Laboratory data

## CaAl2(PO4)2(OH)2(H2O) (gatumbaite, monoclinic, calculated from X-ray cell)
Experimental results
density: 2.95 g/cm³

## PbF2
Experimental results
density: 7.76 g/cm³

## Ca2AsO4Cl (Pbcm, spodiosite, directly measured density)
Experimental results
density: 3.42 g/cm³

## NaAl3Si3O10(OH)2 (paragonite, specific gravity)
Experimental results
density: 2.9 g/cm³

## BC5 (cubic, diamond-like)
Experimental results
density: 3.267 g/cm³

## ZnS (P63mc, wurtzite 2H, X-ray density)
Experimental results
density: 4.09 g/cm³

## ZnS (zincblende, wurtzite, 300 K)
Experimental results
density: 4.09 g/cm³

## EuB6 (Pm-3m, cubic, CsCl type)
Experimental results
density: 4.94 g/cm³

## K2LiPdF6 (Fm-3m, cubic, calculated from X-ray cell)
Experimental results
density: 3.745 g/cm³

## ZnSb (orthorhombic, specific gravity)
Experimental results
density: 6.41 g/cm³

## Eu2(SO4)3(H2O)8 (X-ray density)
Experimental results
density: 2.98 g/cm³

## MgO (magnesium end-member, 298 K)
Experimental results
density: 3.58 g/cm³